Laboratory data

Task: give the experimental result for Sn (for Sn, along [100], 451 to 495 K).
Answer: diffusion prefactor D0 1.4 cm²/s

Task: give the experimental result for Cu (for H).
Answer: diffusion prefactor D0 0.011 cm²/s

Task: give the experimental result for Ag (for Ag).
Answer: diffusion prefactor D0 0.72 cm²/s

Task: give the experimental result for UO2 (O/U about 2.000, for O, 1053 to 1523 K).
Answer: diffusion prefactor D0 0.26 cm²/s

Q: What diffusion prefactor D0 has been measured for Ni0.567Co0.433 (for Co, 1436 to 1666 K)?
A: 0.52 cm²/s.

Q: What diffusion prefactor D0 has been measured for Fe (polycrystal, α, ferromagnetic, for Mn, 973 to 1033 K)?
A: 1.5 cm²/s.

Task: give the experimental result for Ge (for Sb).
Answer: diffusion prefactor D0 7 cm²/s

Q: What diffusion prefactor D0 has been measured for In2O3 (film, film on InSb, for In, 581 to 680 K)?
A: 0.0078 cm²/s.

Task: give the experimental result for InAs (F-43m, zinc blende, for Ge, 873 to 1173 K).
Answer: diffusion prefactor D0 3.74e-06 cm²/s

Task: give the experimental result for Zn (P63/mmc, hcp, for Zn, along c, 513 to 683 K).
Answer: diffusion prefactor D0 0.13 cm²/s

Task: give the experimental result for Hf (Im-3m, polycrystal, β, for Hf, 2068 to 2268 K).
Answer: diffusion prefactor D0 0.0012 cm²/s

Q: What diffusion prefactor D0 has been measured for Mg2NiH0.22 (α, for H, 300 to 400 K)?
A: 4e-07 cm²/s.

Task: give the experimental result for Fe0.757Ni0.241Nb0.002 (for Fe, 1273 to 1473 K).
Answer: diffusion prefactor D0 1260 cm²/s

Task: give the experimental result for CuFeS2 (chalcopyrite, natural mineral, Tintic, from two temperatures, for Ag).
Answer: diffusion prefactor D0 0.00086 cm²/s

Task: give the experimental result for SiO2 (amorphous, film, P2O5 vapour source in N2, P about 1e21 cm-3, for P).
Answer: diffusion prefactor D0 5.7e-05 cm²/s

Q: What diffusion prefactor D0 has been measured for NiCr2O4 (for Cr, 1273 to 1673 K)?
A: 2 cm²/s.